Values from experiment

[measured] InSb (high Zn concentration, D0 6.3e8 cm2/s, for Zn): activation energy of diffusion = 2.6 eV